Researchers measured Pb(Mg0.2167Nb0.4333Ti0.35)O3 (ceramic, poled, 298 K) and found that its piezoelectric coefficient e15 is 28 C/m².

Researchers measured LiTaO3 (trigonal 3m) and found that its piezoelectric coefficient e15 is 2.6 C/m².